Values from experiment

Ca5(VO4)3F by measurement -> melting point 1420 °C
Cs3Sc2Br9 by measurement -> melting point 728 °C
Ar (Fm-3m, fcc) by measurement -> melting point -189 °C
ThS2 (in vacuum) by measurement -> melting point 1920 °C
Sb4O6 (after cubic to orthorhombic transition at 570 C) by measurement -> melting point 650 °C
AgI (α) by measurement -> melting point 557 °C
Ca(NO3)2(H2O)4 by measurement -> melting point 40 °C
Ba4.23Na1.77Nb9.77Ti0.23O30 (grown from melt of x = 0.25) by measurement -> melting point 1440 °C
KSr2Br5 by measurement -> melting point 576 °C
Cr4Ge3Se12 (monoclinic, incongruent) by measurement -> melting point 810 °C
(NP(NCS)2)3 by measurement -> melting point 42 °C
TaFe2 (hexagonal) by measurement -> melting point 1780 °C